As measured, K2Mn2(SO4)3 (r41, unclamped, at 453-642 nm) is found to have a Pockels coefficient of 2 pm/V. BaTiO3 (at 546 nm, tetragonal 4mm, r51, unclamped) was studied experimentally, and its Pockels coefficient equals 1640 pm/V. As measured, KH2PO4 (at 556 nm, paraelectric, r41, unclamped, 298 K) is found to have a Pockels coefficient of 8.6 pm/V. ZnO (effective coefficient r_c, approximate) was studied experimentally, and its Pockels coefficient equals 2.6 pm/V.